According to lab measurements, SrSO4 (celestite, specific gravity, rounded) has a density of 4 g/cm³. In the laboratory, Cu10ZnGe2Fe4S16 (renierite, tetragonal, calculated from X-ray cell) shows a density of 4.414 g/cm³. According to lab measurements, Ni (film, electrodeposited) has a density of 8.92 g/cm³. In the laboratory, BeAl2O4 (chrysoberyl, colorless natural crystal) shows a density of 3.7 g/cm³. In the laboratory, Ag7GeS5I (cubic, calculated from X-ray cell, 298 K) shows a density of 6.02 g/cm³. In the laboratory, Tm2S3 (new type, phase obtained by shock compression) shows a density of 6.06 g/cm³. In the laboratory, Ge0.3Na0.7Sb0.7Te1.7 (cubic, calculated from lattice parameters; quenched, metastable) shows a density of 5.42 g/cm³. According to lab measurements, Se (hexagonal-rhombohedral, 293 K) has a density of 4.792 g/cm³. In the laboratory, PbCO3 (Pnma, cerussite) shows a density of 6.57 g/cm³. In the laboratory, Cl2 (solid, 113 K) shows a density of 2.03 g/cm³. According to lab measurements, HfH1.5 has a density of 11.48 g/cm³. In the laboratory, Ag0.809In0.142Cd0.049 (fcc, 298 K) shows a density of 10.17 g/cm³.